Values from experiment

When CPt2W3 (face-centred cubic (cF*)) is measured, the superconducting temperature is 1.2 K.

Researchers measured In (fct) and found that its superconducting temperature is 3.4 K.

Researchers measured (Pb0.5Cu0.5)(Eu0.75Ce0.25)2(Sr0.875Eu0.125)2Cu2O9 (ceramic, 1222, oxygen content approximate, nearly single-phase) and found that its superconducting temperature is 17 K.

Researchers measured LaFeAsO0.85F0.15 (resistive midpoint, nominal composition) and found that its superconducting temperature is 9.6 K.

Researchers measured NbN (film, low-Tc film specimen used in tunnel junction) and found that its superconducting temperature is 13 K.

Researchers measured V3Au (Pm-3n, A15, after low-temperature ordering anneal) and found that its superconducting temperature is 3 K.

When Pd2SnTm (Fm-3m, D0_3 (BiF3 type)) is measured, the superconducting temperature is 1.8 K.

Researchers measured KHg2 and found that its superconducting temperature is 1.2 K.

Researchers measured O0.105Pd0.285Zr0.61 and found that its superconducting temperature is 2.1 K.

When NbN (tetragonally distorted NaCl type) is measured, the superconducting temperature is 8.9 K.

When YBa2Cu3O6.9F0.11 (transition midpoint) is measured, the superconducting temperature is 90 K.

Researchers measured Tl2Ba2Ca2Cu3O10 and found that its superconducting temperature is 127 K.

When SrOs4As12 (Im-3, filled skutterudite) is measured, the superconducting temperature is 4.8 K.

When Tc0.9978Co0.0022 (hcp) is measured, the superconducting temperature is 7.8 K.

When B2LuOs (B2LuRu type (oP16)) is measured, the superconducting temperature is 2.7 K.

When MgB2 (polycrystal) is measured, the superconducting temperature is 39 K.

Researchers measured PbMo6S7Se and found that its superconducting temperature is 8.3 K.

When Ti0.61Zr0.18Nb0.21 (cast and deformed) is measured, the superconducting temperature is 7 K.

When Tl1.6Ba2Ca2.4Cu3O10 (polycrystal) is measured, the superconducting temperature is 128 K.

Researchers measured HgBa2Ca4Cu5O12 (Hg-1245, highest reported, nominal oxygen content) and found that its superconducting temperature is 110 K.

Researchers measured Cd (pure crystalline metal) and found that its superconducting temperature is 0.52 K.

Researchers measured TlBa2Ca2Cu3O8 (Tl-1223) and found that its superconducting temperature is 110 K.

When Y2Ba4Cu7O15 (Y-247) is measured, the superconducting temperature is 92 K.

Researchers measured V3Al and found that its superconducting temperature is 9.6 K.

When Nb0.14Re0.86 (I-43m, α-Mn type (χ phase)) is measured, the superconducting temperature is 8.5 K.

Researchers measured Mo (zero field) and found that its superconducting temperature is 0.95 K.

Researchers measured SmO0.85FeAs and found that its superconducting temperature is 52 K.

When Ta0.27Ge0.73 (film, 67 nm thick single film, zero field) is measured, the superconducting temperature is 2.8 K.

When Hg (solid, zero magnetic field) is measured, the superconducting temperature is 4.2 K.

Researchers measured Tl2Ba2CaCu2O8 (Tl-2212, oxygen content 8+y) and found that its superconducting temperature is 110 K.

When La1.8Ca0.2CuO4 (I4/mmm, K2NiF4 type, onset) is measured, the superconducting temperature is 18 K.

When (Pb0.75Cu0.25)(Sr0.9Ca0.1)2(Y0.5Ca0.5)Cu2O7 (ceramic, 1212, post-annealed and quenched from 800 C in O2, nearly single-phase, oxygen content 7+delta) is measured, the superconducting temperature is 80 K.